Measured properties

composition, source, transition pressure [GPa]
"Ga (hR6, to tI2 (In type), 298 K)", lab-measured, 14
"CdTe (F-43m, powder, zincblende, to rocksalt (B1))", lab-measured, 3.4
"SiO2 (P42/mnm, stishovite, to orthorhombic CaCl2-type structure, reversible, approximate)", lab-measured, 60
"NaCl (Fm-3m, B1, to B2 (CsCl-type))", lab-measured, 26.8
ZnSe (metallization), lab-measured, 13
"CdAl2S4 (I-4, defect chalcopyrite, to disordered NaCl type, on compression)", lab-measured, 13.5
"V (bcc, to rhombohedral, no pressure medium (non-hydrostatic))", lab-measured, 30
"Ce (Fm-3m, Ce II (fcc), to Ce IV (fcc), isostructural)", lab-measured, 0.7
"AlN (P63mc, polycrystal, wurtzite, to B1 type, shock compression, grain size about 2 um, approximate)", lab-measured, 22
NaN3, lab-measured, 19
"Gd (P63/mmc, hP2-Mg type, to hR9-Sm type, 298 K)", lab-measured, 1.5
"Fe (bcc, to hcp; average of hcp-in on loading and bcc-in on unloading, 423 K)", lab-measured, 13.1